Reported measurements

When FeSe (P63/mmc, NiAs type, 298 K) is measured, the formation enthalpy is -75 kJ/mol.
When BaO (298 K) is measured, the formation enthalpy is -561 kJ/mol.
When Sn (grey, relative to white tin, 298 K) is measured, the formation enthalpy is -2.1 kJ/mol.
Researchers measured HgO (Pnma, montroydite, 298.15 K) and found that its formation enthalpy is -90.8 kJ/mol.